Measured properties

PH3 (I) was studied experimentally, and its melting point equals 139.66 K.

As measured, Cu2HgSiTe4 is found to have a melting point of 898 K.

Mg2SiO4 (forsterite, solid-liquid-vapour triple point, 5.2e-5 bar) was studied experimentally, and its melting point equals 2163 K.

As measured, Ca10(PO4)6(OH)2 (P63/m, hydroxyapatite) is found to have a melting point of 1923 K.

As measured, Ni3S2 is found to have a melting point of 1064 K.

As measured, MgCe is found to have a melting point of 1013 K.

SiI4 was studied experimentally, and its melting point equals 395.5 K.

Cu2SnS3 (melting or peritectic decomposition) was studied experimentally, and its melting point equals 1147 K.

As measured, TiC (face-centered cubic, congruent maximum, at about 44 at.% C) is found to have a melting point of 3340 K.

Ce2S3 was studied experimentally, and its melting point equals 2160 K.

As measured, O2 (solid, at 1 atm) is found to have a melting point of 54.75 K.

Cu3P was studied experimentally, and its melting point equals 1303 K.

CsNbCl6 was studied experimentally, and its melting point equals 808 K.

As measured, Ti2O3 (R-3c, corundum structure) is found to have a melting point of 2170 K.

As measured, UN (Fm-3m, NaCl type, under 1 atm N2) is found to have a melting point of 3035 K.

Ti (commercially pure, 99.0%) was studied experimentally, and its melting point equals 1933 K.